Q: What optical gap has been measured for ZnO (film, window layer in solar cell, external quantum efficiency)?
A: 3.33 eV.

Q: What optical gap has been measured for CuIn0.73Ga0.27Se2 (film, polycrystalline, slightly Cu-poor, Cu/(In+Ga) 0.8-0.9)?
A: 1.16 eV.

Q: What optical gap has been measured for BaTiO3 (P4mm, tetragonal, approximate, edge near 410 nm, optical absorption edge)?
A: 3.0 eV.

Task: give the experimental result for Cr2O3 (film, indirect, crystalline CVD film annealed at 500 C, optical transmission).
Answer: optical gap 3.2 eV

Task: give the experimental result for C (amorphous, film, tetrahedral amorphous carbon (ta-C), E04 gap (absorption coefficient 10^4 cm-1), 80% sp3, optical absorption).
Answer: optical gap 2.5 eV

Q: What optical gap has been measured for ZnO (film, Tauc-Lorentz gap, deposited at room temperature, annealed at 500 °C, spectroscopic ellipsometry)?
A: 3.24 eV.

Task: give the experimental result for Cu2O (powder, UV-Vis diffuse reflectance).
Answer: optical gap 1.98 eV

Q: What optical gap has been measured for ZnO (film, 1.1e+21 carriers per cm³, n-type, Ga-doped, 1 at.% Ga in sputtering target, Tauc plot, 298 K)?
A: 3.55 eV.

Task: give the experimental result for BiOBr0.8I0.2 (powder, tetragonal, indirect, nanosheets about 15 nm thick, UV-Vis diffuse reflectance, 298 K).
Answer: optical gap 2.23 eV

Task: give the experimental result for Hf0.67Si0.33O2 (amorphous, film, co-sputtered, composition approximate).
Answer: optical gap 5.56 eV

Task: give the experimental result for ZnO (film, Al-doped (2% Al2O3 target), sputtered at room temperature, optical transmittance).
Answer: optical gap 3.04 eV

Q: What optical gap has been measured for SbI3 (absorption edge, 40 um thick, optical transmission, 298 K)?
A: 2.12 eV.